When Fe3Ga (Pm-3m, B2, 24-25 at% Ga, at 4 kOe, along [100]) is measured, the saturation magnetostriction is 100 10⁻⁶.
Researchers measured Fe80Ga20 (polycrystal, directionally grown, zero prestress) and found that its saturation magnetostriction is 228 10⁻⁶.
When Fe (Im-3m, bcc, along [111], 298 K) is measured, the saturation magnetostriction is -23 10⁻⁶.
When Fe (along [100], 298 K) is measured, the saturation magnetostriction is 24 10⁻⁶.
Researchers measured MnFe2O4 (Fd-3m, polycrystal, spinel, 298 K) and found that its saturation magnetostriction is -5 10⁻⁶.
Researchers measured Ni (polycrystal, soft, annealed at 900 C in H2, purity above 98%) and found that its saturation magnetostriction is -40 10⁻⁶.
When Fe (bcc, along [100]) is measured, the saturation magnetostriction is 19.5 10⁻⁶.
Researchers measured Fe3O4 (along [111], 80 K) and found that its saturation magnetostriction is 12 10⁻⁶.
Researchers measured Co96B4 (film, hcp, electroless-deposited) and found that its saturation magnetostriction is -1 10⁻⁶.
Researchers measured Ni1.1Fe1.9O4 (along [111], 298 K) and found that its saturation magnetostriction is -13.7 10⁻⁶.
When Fe80B20 (amorphous, 298 K) is measured, the saturation magnetostriction is 31 10⁻⁶.
When Co (polycrystal, annealed, approximate, strongly sample-dependent) is measured, the saturation magnetostriction is -50 10⁻⁶.
When Fe80Ga20 (polycrystal, <001>-textured rod, along rod axis, maximum over compressive prestress, grown at 203 mm/h) is measured, the saturation magnetostriction is 250 10⁻⁶.
Researchers measured Ni (fcc, saturation, along [100], 298 K) and found that its saturation magnetostriction is -63.7 10⁻⁶.
Researchers measured Co0.23Fe0.77 (approximate composition, typical value, along [100]) and found that its saturation magnetostriction is 90 10⁻⁶.
Researchers measured Fe76B14Si10 (amorphous, film, as-deposited, rf sputtered on glass) and found that its saturation magnetostriction is 44.1 10⁻⁶.
When Fe0.68Pt0.32 (quenched, approximate maximum value, 298 K) is measured, the saturation magnetostriction is 180 10⁻⁶.
When Fe3O4 (along [100], 123 K) is measured, the saturation magnetostriction is -23 10⁻⁶.
When MgFe2O4 (Fd-3m, polycrystal, spinel, 298 K) is measured, the saturation magnetostriction is -6 10⁻⁶.
Researchers measured Fe76Al4P13C7 (amorphous, melt-quenched ribbon, 298 K) and found that its saturation magnetostriction is 24 10⁻⁶.
Researchers measured CrO2 (powder, acicular recording particles) and found that its saturation magnetostriction is 1 10⁻⁶.
When Fe0.613Co0.387 (polycrystal, 40 wt% Co) is measured, the saturation magnetostriction is 65 10⁻⁶.
Researchers measured Ni (300 K) and found that its saturation magnetostriction is -35 10⁻⁶.
Researchers measured Y2Co17 (polycrystal, 298 K) and found that its saturation magnetostriction is 80 10⁻⁶.